Measured properties

As measured, Sb2Se3 (indirect, optical absorption threshold) is found to have a band gap of 1.16 eV.